Reported measurements

Researchers measured KI (Fm-3m, rock salt, Hill average of single-crystal constants, 295 K) and found that its Poisson's ratio is 0.289.
When TiO2 (ceramic, tetragonal, polycrystal average computed from measured single-crystal data, 293 K) is measured, the Poisson's ratio is 0.268.